[experimental] Pb (473 K): thermal conductivity = 31.2 W/(m K)
[experimental] Zn (hexagonal): thermal conductivity = 113 W/(m K)
[experimental] Ta (200 K): thermal conductivity = 57.5 W/(m K)
[experimental] P (film, phosphorene (black phosphorus), suspended films thicker than 15 nm, approximate, along armchair): thermal conductivity = 20 W/(m K)
[experimental] Ba(OH)2(H2O)8 (296 K): thermal conductivity = 1.225 W/(m K)
[experimental] WC (WC type): thermal conductivity = 197 W/(m K)
[experimental] BeO (ceramic, density 2.85 g/cm3, 373 K): thermal conductivity = 220 W/(m K)
[experimental] Bi0.5Sb1.5Te3 (p-type, 300 K): thermal conductivity = 1.05 W/(m K)